Laboratory data

formula, source, heat capacity [J/(mol K)]
Bi2Tl (298 K), lab-measured, 73.6